In the laboratory, AlAs0.07Sb0.93 (film, lattice-matched to GaSb, 300 K) shows a thermal conductivity of 9.8 W/(m K).
In the laboratory, BeO (ceramic, ceramic of density 2.80 g/cm3, 298 K) shows a thermal conductivity of 160 W/(m K).
According to lab measurements, PbSe (purest samples, 300 K) has a thermal conductivity of 1.63 W/(m K).
According to lab measurements, C (graphite, pyrolytic, along c, 300 K) has a thermal conductivity of 5.7 W/(m K).
In the laboratory, Ba (298 K) shows a thermal conductivity of 18 W/(m K).
According to lab measurements, W (100 K) has a thermal conductivity of 210 W/(m K).
According to lab measurements, Pt0.9Ir0.1 (composition converted from weight %, 373.15 K) has a thermal conductivity of 31.401 W/(m K).
In the laboratory, Si3N4 (ceramic, β, hot-pressed without additives, porosity below 2%, 300 K) shows a thermal conductivity of 31 W/(m K).
According to lab measurements, Mg3Al2Si3O12 (polycrystal, garnet (pyrope), 298 K) has a thermal conductivity of 3.18 W/(m K).
According to lab measurements, Cu0.71Zn0.29 (brass, composition converted from weight percent, 873.15 K) has a thermal conductivity of 120.95 W/(m K).
According to lab measurements, Y3Al5O12 (YAG) has a thermal conductivity of 10 W/(m K).
According to lab measurements, Al (99% pure, 291 K) has a thermal conductivity of 211 W/(m K).
In the laboratory, ZnO (approximate value, 473 K) shows a thermal conductivity of 17 W/(m K).
According to lab measurements, SiO2 (quartz, in the basal plane, 194 K) has a thermal conductivity of 10 W/(m K).
In the laboratory, LiLuF4 (along c, 202 K) shows a thermal conductivity of 10.6 W/(m K).
In the laboratory, H2O (ice, 123 K) shows a thermal conductivity of 5.7 W/(m K).
In the laboratory, Si (873 K) shows a thermal conductivity of 41 W/(m K).
According to lab measurements, Si (523 K) has a thermal conductivity of 83 W/(m K).
According to lab measurements, BeO (ceramic, 99% BeO, 298 K) has a thermal conductivity of 243 W/(m K).
According to lab measurements, HgSe (n-type, 2.1e17 cm-3 at 4.2 K, 80 K) has a thermal conductivity of 11 W/(m K).
According to lab measurements, TiO2 (773 K) has a thermal conductivity of 3.6 W/(m K).
According to lab measurements, Bi (polycrystal, 173 K) has a thermal conductivity of 12.1 W/(m K).
In the laboratory, Bi2Te3 (n-type, total, 298 K) shows a thermal conductivity of 1.27 W/(m K).
According to lab measurements, Sn (white tin (tetragonal), 323 K) has a thermal conductivity of 59.75 W/(m K).